Experimental results

Experiment gives TiN (film) an elastic constant C11 of 625 GPa.

Experiment gives Na2S (Fm-3m, antifluorite) an elastic constant C11 of 81.4 GPa.

Experiment gives AgBr (cubic, 298 K) an elastic constant C11 of 56.3 GPa.

Experiment gives Cs (cubic, 78 K) an elastic constant C11 of 2.47 GPa.

Experiments find that Ti0.728Nb0.2286Zr0.0209Ta0.0069O0.0156 (Im-3m, β (bcc), composition converted from wt%) has an elastic constant C11 of 125 GPa.

Experiment gives UO2.23 (cubic, 298 K) an elastic constant C11 of 319 GPa.

Experiment gives Nd an elastic constant C11 of 54.8 GPa.

Experiment gives VN (film, cubic, epitaxial single-crystal film on MgO(001), 1.2 um thick) an elastic constant C11 of 530 GPa.

Experiments find that (Fe0.08Ca0.85Mn0.07)3Al2Si3O12 (garnet) has an elastic constant C11 of 317.7 GPa.

Experiments find that MgO (adiabatic, 296 K) has an elastic constant C11 of 296.47 GPa.

Experiment gives RbGa(SO4)2(H2O)12 (alum) an elastic constant C11 of 24.5 GPa.

Experiment gives Ti0.7719Nb0.2083Sn0.0198 (Im-3m, β (bcc), composition converted from wt%) an elastic constant C11 of 126.8 GPa.

Experiments find that InP (F-43m, zinc-blende, average of three measurements, 298 K) has an elastic constant C11 of 102.2 GPa.

Experiment gives Mg (P63/mmc, hcp, 298 K) an elastic constant C11 of 59.74 GPa.

Experiment gives LiIn an elastic constant C11 of 56 GPa.

Experiment gives Li (175 K) an elastic constant C11 of 13.42 GPa.